GaSb (F-43m, zinc blende) was studied experimentally, and its electron affinity equals 4.06 eV.
As measured, Cs2Te is found to have an electron affinity of 0.2 eV.
As measured, Cs3Sb (film, photocathode with Cs monolayer on surface) is found to have an electron affinity of 0.45 eV.
Ar (solid, 4.2 K) was studied experimentally, and its electron affinity equals -0.4 eV.
As measured, Li3Sb (hexagonal, n-type) is found to have an electron affinity of 2.9 eV.
As measured, GaN (n-type) is found to have an electron affinity of 4.1 eV.
As measured, InAs (approximate value) is found to have an electron affinity of 4.9 eV.
Na2KSb (without Rb or Cs surface layer) was studied experimentally, and its electron affinity equals 1 eV.
Ar (Fm-3m, fcc) was studied experimentally, and its electron affinity equals -0.4 eV.